Reported measurements

When I (enthalpy of atomization) is measured, the cohesive energy is 1.107 eV per atom.
Researchers measured MgI2 and found that its cohesive energy is 2.52 eV per atom.
When Br (solid, atomization enthalpy at 0 K, 0 K) is measured, the cohesive energy is 1.22 eV per atom.
Researchers measured Cr (sublimation energy) and found that its cohesive energy is 4.1 eV per atom.
When Tm (heat of sublimation at 298 K, 298 K) is measured, the cohesive energy is 2.52 eV per atom.
When Si (heat of sublimation) is measured, the cohesive energy is 4.67 eV per atom.
When Cs (0 K) is measured, the cohesive energy is 0.804 eV per atom.
Researchers measured Ta (bcc, sublimation enthalpy, 298 K) and found that its cohesive energy is 8.08 eV per atom.